formula, source, thermal conductivity [W/(m K)]
"Si (7.8e+14 carriers per cm³, n-type, oxygen-doped, 77 K)", measured, 900
Au (173 K), measured, 331
"Bi (polycrystal, 200 K)", measured, 10
"BN (ceramic, α (hexagonal))", measured, 20
"Ni0.78Cr0.22 (composition converted from weight %, 293.15 K)", measured, 13
PuC (473 K), measured, 9.6
SiO2 (cristobalite), measured, 6.2
Hf (300 K), measured, 23